Going from Al0.4Ga0.6Sb to SrAl12O19, the gap rises from 1.16 eV to 7.6 eV.

LiAl is a metallic conductor, and has no gap.

Ca2Al3Si4 is metallic, so its gap is 0 eV.